Values from experiment

compound & method & band gap [eV] \\
\hline
In0.52Al0.48As (direct, 298 K) & experiment & 1.46 \\
RbCl (Fm-3m, rock salt, mostly low-temperature values) & experiment & 8.5 \\
CsI (film, direct, Γ8- to Γ6+ interband transition, UV optical absorption, 10 K) & experiment & 6.4 \\
In0.51Ga0.49P (approximate) & experiment & 1.8 \\
Fe2O3 (film, indirect, film formed by plasma oxidation) & experiment & 2.1 \\
AlN (P63mc, wurtzite, direct) & experiment & 6.25 \\
In0.7Ga0.3As & experiment & 0.59 \\
In2O3 (Ia-3, bixbyite) & experiment & 2.7 \\